Reported measurements

formula & method & ordered moment [μB] \\
\hline
UAs2 (tetragonal, for U) & experiment & 1.6 \\